Measured properties

In the laboratory, AgBr (298.15 K) shows a formation enthalpy of -101 kJ/mol.
According to lab measurements, BaSn3 (from Ba and grey Sn) has a formation enthalpy of -189 kJ/mol.
According to lab measurements, Mg3N2 (298 K) has a formation enthalpy of -461 kJ/mol.
In the laboratory, FeO(OH) (α, 298 K) shows a formation enthalpy of -560 kJ/mol.
According to lab measurements, AgTlTe (298 K) has a formation enthalpy of -64 kJ/mol.
In the laboratory, PbSe (cubic) shows a formation enthalpy of -103 kJ/mol.
In the laboratory, CoF3 (trigonal) shows a formation enthalpy of -779 kJ/mol.
According to lab measurements, UO2.86(H2O)0.5 (298.15 K) has a formation enthalpy of -1370 kJ/mol.
In the laboratory, Ca2Mg5Si8O22(OH)2 (298 K) shows a formation enthalpy of -12400 kJ/mol.
According to lab measurements, Al(OH)3 (298 K) has a formation enthalpy of -1270 kJ/mol.
In the laboratory, Cu2S (298.15 K) shows a formation enthalpy of -81 kJ/mol.
According to lab measurements, WCl2 (298 K) has a formation enthalpy of -257 kJ/mol.
In the laboratory, HgS (hexagonal, 298 K) shows a formation enthalpy of -53 kJ/mol.
According to lab measurements, CoSO4 (orthorhombic) has a formation enthalpy of -889 kJ/mol.
In the laboratory, LiClO4(H2O)3 (298.15 K) shows a formation enthalpy of -1300 kJ/mol.
According to lab measurements, SrI2 (SrI2 type) has a formation enthalpy of -561 kJ/mol.